Values from experiment

Researchers measured Cu2O (298 K) and found that its band gap is 2.2 eV. Researchers measured GaP (p-type) and found that its band gap is 2.2 eV. When Cd0.55Mn0.45Te (E0 gap, from two-LO1-phonon resonance, resonant Raman scattering, 300 K) is measured, the band gap is 2.0 eV. When GaN (F-43m, film, zincblende, approximate, 15N-enriched, unintentionally n-type, photoluminescence) is measured, the band gap is 3.3 eV. Researchers measured BaF2 and found that its band gap is 10.6 eV. Researchers measured Cs4CuSb2Cl12 (layered double perovskite, direct) and found that its band gap is 1.0 eV. Researchers measured AgGaS2 (I-42d, chalcopyrite, direct, 77 K) and found that its band gap is 2.7 eV. When Sr3AlSb3 is measured, the band gap is 0.7 eV. When ZnS (approximate value) is measured, the band gap is 3.8 eV. When Ag2BaGeS4 (tetragonal) is measured, the band gap is 2.0 eV. When InAs0.09Sb0.91 (300 K) is measured, the band gap is 0.1 eV. When SiC (R3m, 21R, indirect, exciton energy gap, optical absorption, 4.2 K) is measured, the band gap is 2.9 eV. When PbTe (direct, 300 K) is measured, the band gap is 0.3 eV. Researchers measured BN (F-43m, zincblende, indirect, 300 K) and found that its band gap is 6.4 eV. Researchers measured SiC (4H, indirect, exciton gap (exciton binding energy not added), 4.2 K) and found that its band gap is 3.3 eV. Researchers measured CuGa5S4Se4 (film, spray-pyrolysed) and found that its band gap is 1.6 eV. Researchers measured Hg0.715Cd0.285Te (from band-to-acceptor emission plus acceptor energy, photoluminescence, 18.6 K) and found that its band gap is 0.2 eV. When AgInO2 (α, delafossite) is measured, the band gap is 1.9 eV. When Ga0.69In0.31As (polycrystal, direct, n = 5e16 to 2.5e18 cm-3, photoconductivity, 300 K) is measured, the band gap is 0.9 eV. When As2S3 (monoclinic) is measured, the band gap is 2.5 eV. Researchers measured SiC (R3m, 15R) and found that its band gap is 3.0 eV. When NaI (Tl-activated phosphor host) is measured, the band gap is 5.9 eV. Researchers measured La2S3 and found that its band gap is 3.0 eV. Researchers measured TmSe0.32Te0.68 (4f-5d gap) and found that its band gap is 0.2 eV. Researchers measured Si (indirect, X valley minimum, 0 K) and found that its band gap is 1.2 eV. Researchers measured PbS (Fm-3m, rock salt, low (cryogenic) temperature) and found that its band gap is 0.3 eV. Researchers measured SiC (P63mc, 6H, exciton energy gap, binding energy not added, 300 K) and found that its band gap is 3.0 eV. Researchers measured KBiO3 and found that its band gap is 2.0 eV. Researchers measured GaTe (0 K) and found that its band gap is 1.8 eV. Researchers measured CdTe (77 K) and found that its band gap is 1.6 eV. Researchers measured CuInSe2 (thermal gap, 300 K) and found that its band gap is 1.0 eV. Researchers measured SnS (Pnma, orthorhombic) and found that its band gap is 1.1 eV.